Experiment gives SiC (P63mc, 6H, at low temperature) a band gap of 3.02 eV.
Experiments find that MoSe2 (bulk, indirect) has a band gap of 1.1 eV.
Experiments find that BiOI (p-type) has a band gap of 1.78 eV.
Experiments find that GaAs (crystalline material) has a band gap of 1.42 eV.
Experiment gives Bi2O3 (α, monoclinic) a band gap of 2.9 eV.
Experiments find that GaSb (F-43m, zincblende, direct, thermal gap, 300 K) has a band gap of 0.67 eV.
Experiments find that BaSnS2 (monoclinic) has a band gap of 2.4 eV.
Experiment gives GeSe2 a band gap of 2.7 eV.
Experiment gives ZnS (film, electrodeposited, photocurrent spectrum) a band gap of 3.6 eV.
Experiments find that Zn0.68Cd0.32O (film, grown by MBE) has a band gap of 2.15 eV.
Experiments find that SiC (P63mc, 2H, indirect, exciton gap) has a band gap of 3.33 eV.
Experiment gives Fe2O3 (R-3c, hematite, approximate value) a band gap of 2.1 eV.
Experiments find that InAs0.82Sb0.18 (polycrystal, n-type, extrapolated to 0 K, electrical measurements, 0 K) has a band gap of 0.28 eV.
Experiment gives Ca5Al2Sb6 a band gap of 0.5 eV.
Experiments find that ZnS (zincblende) has a band gap of 3.68 eV.
Experiment gives Si (diamond structure, indirect) a band gap of 1.17 eV.
Experiment gives Se (hexagonal) a band gap of 2.0 eV.
Experiment gives ZnSe (P63mc, wurtzite, direct, 300 K) a band gap of 2.83 eV.
Experiment gives SmS (semiconducting, 4f-5d(t2g) gap, approximate) a band gap of 0.15 eV.
Experiment gives FeAs2 (Pnnm, marcasite/loellingite type, thermal gap, from slope Eg/2kT, intrinsic above 170 K, resistivity vs temperature) a band gap of 0.22 eV.
Experiments find that Tl3PS4 (from S K emission and absorption edges, error 0.2 eV, X-ray emission and absorption) has a band gap of 2.0 eV.
Experiment gives B (R-3m, β-rhombohedral, thermal gap, extrapolated to 0 K assuming linear shift, intrinsic resistivity slope) a band gap of 1.42 eV.
Experiment gives AgGaTe2 (I-42d, chalcopyrite, direct) a band gap of 1.32 eV.
Experiments find that SrTiO3 (perovskite) has a band gap of 3.3 eV.